{"formula": "Co (P63/mmc, hcp, 0 K)", "source": "measured", "saturation magnetisation [T]": 1.81}
{"formula": "Mg0.522Mn0.632Fe1.845O4 (ceramic, 8% porosity, 300 K)", "source": "measured", "saturation magnetisation [T]": 0.273}